Experimental results

[lab-measured] YCa4O(BO3)3 (at 1064.2 nm, d13): second-harmonic coefficient = -0.71 pm/V
[lab-measured] BaTeMo2O9 (β (monoclinic), d31): second-harmonic coefficient = -9.88 pm/V
[lab-measured] RbTiOAsO4 (at 1064 nm, d32): second-harmonic coefficient = 3.8 pm/V
[lab-measured] LiB3O5 (at 1064.2 nm, d31, absolute value): second-harmonic coefficient = 0.67 pm/V